Researchers measured GaP (F-43m, zincblende, high above bottom of camel's back, longitudinal) and found that its electron mass is 2.2 m_e.
When Ge (Fd-3m, diamond, density-of-states, 300 K) is measured, the electron mass is 0.55 m_e.